| Compound | Bandgap (eV) |
|---|---|
| Na8Eu2(Ge2S6)2 | 2.15 |
| Eu2O3 | 4.3 |
| HgEuSnS4 | 2.14 |
| Cu2EuGeS4 | 2.32 |